Reported measurements

Measurements on Mo (80 K) yield a thermal conductivity of 2.1 W/(cm K). Measurements on BN (vapour-deposited, anisotropic, in the basal plane, 373 K) yield a thermal conductivity of 0.63 W/(cm K). By experiment, one obtains for ZnO (wurtzite) a thermal conductivity of 0.6 W/(cm K). Measurements on Bi2(SnO3)3 (specimen density 7.60 g/cm3, 412.1 K) yield a thermal conductivity of 0.029 W/(cm K). Measurements on As2Te3 yield a thermal conductivity of 0.02 W/(cm K). Measurements on Au (373.2 K) yield a thermal conductivity of 3.1 W/(cm K). Measurements on BeO (polycrystal, recommended values, 99.5% pure, 98% dense, 200 K) yield a thermal conductivity of 4.2 W/(cm K). By experiment, one obtains for Al2SiO4F2 (topaz, natural Brazil topaz, some OH may replace F, along b, 419.8 K) a thermal conductivity of 0.14 W/(cm K). By experiment, one obtains for Ta (purity at least 99.9%, 1000 K) a thermal conductivity of 0.6 W/(cm K). Measurements on Ge (p-type, acceptor concentration about 1e14 cm-3, 10 K) yield a thermal conductivity of 18 W/(cm K). Measurements on MgAl2O4 (Fd-3m, spinel, natural ruby spinel R-54, Cr, Fe, V and Zn impurities, 299.64 K) yield a thermal conductivity of 0.25 W/(cm K). By experiment, one obtains for CuTlSe2 (I-42d, chalcopyrite) a thermal conductivity of 0.049 W/(cm K). By experiment, one obtains for Si3N4 a thermal conductivity of 0.12 W/(cm K). By experiment, one obtains for MgAl2O4 (Fd-3m, polycrystal, spinel, slip-cast, porosity 7.65%, 473.2 K) a thermal conductivity of 0.12 W/(cm K). By experiment, one obtains for GaAs (cubic) a thermal conductivity of 0.55 W/(cm K). Measurements on Cr (100 K) yield a thermal conductivity of 1.5 W/(cm K). Measurements on Si (solid at melting point, 1683 K) yield a thermal conductivity of 0.22 W/(cm K). By experiment, one obtains for Ta2N (300 K) a thermal conductivity of 0.05 W/(cm K). Measurements on Ti0.01Mg0.73Fe0.33Al1.93O4 (Fd-3m, spinel, 110 K) yield a thermal conductivity of 0.04 W/(cm K). Measurements on Pb (70 K) yield a thermal conductivity of 0.41 W/(cm K). By experiment, one obtains for GaP (lattice part, 300 K) a thermal conductivity of 0.77 W/(cm K). By experiment, one obtains for Ga2O3 (β (monoclinic), along [010]) a thermal conductivity of 0.21 W/(cm K). Measurements on U0.5Zr0.5O2 (ceramic, sintered, 636.2 K) yield a thermal conductivity of 0.023 W/(cm K). By experiment, one obtains for Gd3Sc2Ga3O12 (Nd-doped laser crystal) a thermal conductivity of 0.06 W/(cm K).